formula	electron mass (experimental) [m_e]
PtSb2 (Pa-3, pyrite, density-of-states, single ellipsoid, approximate, low temperature)	0.5
Pb0.83Sn0.17Te (Fm-3m, rock-salt, longitudinal)	0.14
In2O3 (Ia-3, cubic bixbyite, electron density 1e17 to 1e18 per cm3)	0.18
GaAs (film, n-type VPE, ND 7.35e14 cm-3, cyclotron mass at 119 um, about 61 kOe)	0.06764